Experimental results

Q: What volume thermal expansion coefficient has been measured for Na0.99Ca0.01Al1.01Si2.99O8 (plagioclase, 1073 K)?
A: 33 10⁻⁶/K.